SiC (P63mc, 4H, donor, for N) | measured | defect level below the conduction band 0.124 eV
InP (deep acceptor, Fe3+/Fe2+ transition, Fe on In site, for Fe) | measured | defect level below the conduction band 0.65 eV
C (Fd-3m, diamond, donor, single substitutional N, type Ib, for N) | measured | defect level below the conduction band 1.7 eV
Al0.14Ga0.86As (film, apparent thermal activation energy, for EL2 defect) | measured | defect level below the conduction band 0.83 eV
Si (donor, (0/+), E1 centre, proposed assignment, for self-interstitial) | measured | defect level below the conduction band 0.39 eV
Si (electron-irradiated, for vacancy-oxygen pair (A center)) | measured | defect level below the conduction band 0.17 eV
Si (acceptor level, optical threshold of electron photoionisation, for Au, 80 K) | measured | defect level below the conduction band 0.51 eV
Si (E centre, for Sb-vacancy complex) | measured | defect level below the conduction band 0.44 eV
Si (donor, 0/+ transition, for interstitial B) | measured | defect level below the conduction band 0.13 eV
Si (E centre, gamma-irradiated P-doped oxygen-free silicon, for vacancy-phosphorus pair) | measured | defect level below the conduction band 0.4 eV
C (diamond, donor, for P) | measured | defect level below the conduction band 0.58 eV
Si (acceptor, interstitial Fe, substitutional Zn, for Fe-Zn pair) | measured | defect level below the conduction band 0.47 eV
Si (for Ta) | measured | defect level below the conduction band 0.43 eV
GaN (acceptor, approximate, for Mg) | measured | defect level below the conduction band 3.2 eV
SiC (4H, acceptor, shallower of two Ti levels, for Ti) | measured | defect level below the conduction band 0.11 eV
SnO2 (P42/mnm, rutile, donor, for H) | measured | defect level below the conduction band 0.05 eV
GaP (donor, on Ga site, for Si) | measured | defect level below the conduction band 0.082 eV
Ge (donor, rounded value, for As) | measured | defect level below the conduction band 0.01 eV
Al0.26Ga0.74N (oxygen-related shallow donor at the surface, for O) | measured | defect level below the conduction band 0.03 eV
GaN (acceptor-like trap, approximate, for Fe) | measured | defect level below the conduction band 0.5 eV
Si (acceptor, for FeB pair) | measured | defect level below the conduction band 0.26 eV
Si (electron trap, for Ag) | measured | defect level below the conduction band 0.54 eV
Si (single acceptor, fourfold coordinated configuration, for trivacancy) | measured | defect level below the conduction band 0.075 eV
C (diamond, donor, isolated substitutional, for N) | measured | defect level below the conduction band 1.7 eV
FeSi2 (film, β, donor, Co as unintentional impurity, for Co, 280 to 320 K) | measured | defect level below the conduction band 0.02 eV
C (Fd-3m, film, diamond, donor, substitutional, for P) | measured | defect level below the conduction band 0.57 eV
Si0.75Ge0.25 (single acceptor level, activation enthalpy of electron ionisation, strain-relaxed MBE layer, for Sb-vacancy pair) | measured | defect level below the conduction band 0.51 eV
Si (for Bi) | measured | defect level below the conduction band 0.069 eV
ZnO (film, donor, doubly ionized, for Zn interstitial) | measured | defect level below the conduction band 0.14 eV
Si (nitrogen-related level, as-grown float-zone n-type, for N) | measured | defect level below the conduction band 0.57 eV
C (Fd-3m, diamond, donor, isolated nitrogen, for N) | measured | defect level below the conduction band 1.7 eV
Ge (double donor, 0/+ level E(2,1), configuration A, for oxygen-related thermal donor TD-1) | measured | defect level below the conduction band 0.016 eV